Measured properties

## NaAl11O17 (β-alumina, for Na)
Lab-measured results
activation energy of ionic conduction: 16 kJ/mol

## Li5La3Bi2O12 (polycrystal, garnet-related, for Li)
Lab-measured results
activation energy of ionic conduction: 45 kJ/mol

## Li4GeS4 (approximate value, for Li)
Lab-measured results
activation energy of ionic conduction: 51 kJ/mol

## Li0.186La0.938ScO3 (ceramic, perovskite, analysed composition; nominal Li0.45La0.85ScO3, for Li)
Lab-measured results
activation energy of ionic conduction: 61 kJ/mol

## Li0.45La0.78Ce0.05ScO3 (ceramic, LaScO3-type perovskite, total conductivity (bulk plus grain boundary), nominal composition, for Li)
Lab-measured results
activation energy of ionic conduction: 83 kJ/mol